Laboratory data

formula & method & bond length [Å] \\
\hline
InN (F-43m, zincblende, for In-N) & experiment & 2.16 \\
Pu (I4/mmm, δ', for Pu-Pu, 738 K) & experiment & 3.249 \\
NdMnO3 (Pnma, powder, orthorhombic perovskite, Mn-O1 bond, for Mn-O, 298 K) & experiment & 1.9903 \\
CdTe (tetrahedrally coordinated structure, for Cd-Te) & experiment & 2.8 \\
Na3AsO3S(H2O)7 (for As-O) & experiment & 1.67 \\
ZnAl2O4 (gahnite, for Zn-O) & experiment & 1.97 \\
Rb1.66Cs1.34TbSi5.43Ge0.57O15(H2O) (Pbam, average over Tb2 octahedron, for Tb-O, 293 K) & experiment & 2.29 \\
Th3N4 (for Th-N) & experiment & 2.34 \\
H2O (F-43m, ice Ic (cubic), between hydrogen-bonded molecules, for O-O, 143 K) & experiment & 2.75 \\
NiSO4(H2O)6 (water H2O(2), first H, for O-H) & experiment & 0.97 \\
Th2N2Te (I4/mmm, U2N2Sb type, for Th-Te) & experiment & 3.54 \\
PrBa2Cu3O7 (Pmmm, orthorhombic, Cu(1)-O(1) bond, for Cu-O) & experiment & 1.831 \\
MnSeO4 (Cmcm, α, NiSO4 type, for Mn-O) & experiment & 2.16 \\
Co2SiO4 (Fd-3m, γ (spinel), average metal-oxygen distance, for Co-O) & experiment & 2.1 \\
Ba8Pt4Yb3O17.5 (Pm-3m, octahedral Pt(IV), for Pt-O) & experiment & 2.027 \\
MnO2 (P42/mnm, β, C4, shortest metal-metal distance, not metal-oxygen, for Mn-Mn) & experiment & 2.86 \\